{"formula": "Fe0.93Ru0.07 (Im-3m, film, bcc, sputter-deposited)", "source": "experimental", "magnetic order": "ferromagnetic"}
{"formula": "CuMnAs (orthorhombic)", "source": "experimental", "magnetic order": "antiferromagnetic"}
{"formula": "EuAl2Si2", "source": "experimental", "magnetic order": "antiferromagnetic"}
{"formula": "BaFe2As2 (orthorhombic, spin density wave)", "source": "experimental", "magnetic order": "antiferromagnetic"}
{"formula": "KCoF3", "source": "experimental", "magnetic order": "antiferromagnetic"}
{"formula": "PrPt2 (Laves phase)", "source": "experimental", "magnetic order": "ferromagnetic"}
{"formula": "Fe2O3 (α, below 250 K, spins along the crystal axis)", "source": "experimental", "magnetic order": "antiferromagnetic"}
{"formula": "Ho2Ir2O7 (pyrochlore, order of the Ir sublattice, for Ir)", "source": "experimental", "magnetic order": "antiferromagnetic"}
{"formula": "CrPt3 (Pm-3m, Cu3Au (L1_2) type)", "source": "experimental", "magnetic order": "ferrimagnetic"}
{"formula": "Sr2CrReO6 (B-site ordered perovskite)", "source": "experimental", "magnetic order": "ferrimagnetic"}
{"formula": "Zn0.98Ni0.01V0.01O (powder, observed at room temperature, 298 K)", "source": "experimental", "magnetic order": "ferromagnetic"}
{"formula": "LaTiO3 (perovskite, canted)", "source": "experimental", "magnetic order": "antiferromagnetic"}
{"formula": "Nd(Co0.67Fe0.33)9Si2 (I41/amd, polycrystal, BaCd11-derived tetragonal)", "source": "experimental", "magnetic order": "ferromagnetic"}
{"formula": "Cs2CuCl4 (tetragonal, ferromagnetic layers coupled antiferromagnetically)", "source": "experimental", "magnetic order": "antiferromagnetic"}
{"formula": "FeTiO3 (R-3, ilmenite)", "source": "experimental", "magnetic order": "antiferromagnetic"}
{"formula": "Fe (alpha, bcc)", "source": "experimental", "magnetic order": "ferromagnetic"}
{"formula": "UNiSn", "source": "experimental", "magnetic order": "antiferromagnetic"}
{"formula": "Rb2CuF4", "source": "experimental", "magnetic order": "ferromagnetic"}
{"formula": "V(Cr(CN)6)0.86(H2O)2.8 (Prussian blue analogue, cubic, mixed-valent V(II)/V(III))", "source": "experimental", "magnetic order": "ferrimagnetic"}
{"formula": "Y(Co0.85Al0.15)2 (Laves phase)", "source": "experimental", "magnetic order": "ferromagnetic"}
{"formula": "YbFe2O4", "source": "experimental", "magnetic order": "ferrimagnetic"}
{"formula": "Pr0.05Ca0.95MnO3", "source": "experimental", "magnetic order": "ferrimagnetic"}
{"formula": "EuCu3Fe4O12 (Im-3, A-site-ordered quadruple perovskite)", "source": "experimental", "magnetic order": "antiferromagnetic"}
{"formula": "Ni2MnGa0.88Cu0.12", "source": "experimental", "magnetic order": "ferromagnetic"}